Values from experiment

In the laboratory, Ge ((111) face, freshly cleaved surface, threshold equal to work function) shows an ionisation energy of 4.79 eV.

In the laboratory, InP (photoemission threshold) shows an ionisation energy of 5.7 eV.

In the laboratory, ZnO (photothreshold) shows an ionisation energy of 7.82 eV.

In the laboratory, SrF2 (printed as work function, Fermi energy plus half the gap) shows an ionisation energy of 10.96 eV.

According to lab measurements, Si ((001) face, 2x1 reconstructed clean surface) has an ionisation energy of 5.15 eV.

According to lab measurements, Te has an ionisation energy of 4.9 eV.

According to lab measurements, SiC (hexagonal, photoemission threshold) has an ionisation energy of 7 eV.

In the laboratory, SnO2 (film, 20% Mg-doped, spin-coated) shows an ionisation energy of 8.85 eV.

According to lab measurements, ZnO (P63mc, film, zincite, nanocrystalline coating, surface not cleaned in vacuum) has an ionisation energy of 7.8 eV.

According to lab measurements, CdS has an ionisation energy of 7.21 eV.

In the laboratory, SnO2 (film, spin-coated film annealed at 200 C, as prepared) shows an ionisation energy of 8.14 eV.

According to lab measurements, ZnO has an ionisation energy of 7.4 eV.

In the laboratory, Mg3Sb2 (photoemission threshold) shows an ionisation energy of 3.8 eV.

According to lab measurements, Ge (photothreshold) has an ionisation energy of 4.8 eV.

According to lab measurements, GaAs ((001) face, c(4x4) reconstruction, work function plus Fermi level position 0.4 eV) has an ionisation energy of 5.25 eV.

In the laboratory, CuO (film, anodic passive layer on Cu, photoemission threshold) shows an ionisation energy of 5.1 eV.

In the laboratory, GaAs (photoemission threshold) shows an ionisation energy of 5.5 eV.

In the laboratory, CdTe shows an ionisation energy of 5.72 eV.